Task: give the experimental result for La0.5Sr1.5MnO4 (layered perovskite, charge/orbital ordering at 217 K).
Answer: Néel temperature 110 K

Task: give the experimental result for Dy3Al5O12 (Ia-3d).
Answer: Néel temperature 2.5 K